Ga₂S₃
Forbidden gap: 2.84 eV

WS₂
Forbidden gap: 1.35 eV